Laboratory data

## Fe0.2TaS2 (for Fe)
Lab-measured results
hyperfine field: 8 T

## Fe2O3 (maghemite, for Fe, 4.2 K)
Lab-measured results
hyperfine field: 52.97 T